Reported measurements

- Pt0.899Ir0.101 (approximate, alloy composition given in wt%, 273 K): thermal conductivity (experimental) 31 W/(m K)
- Co (1500 K): thermal conductivity (experimental) 43 W/(m K)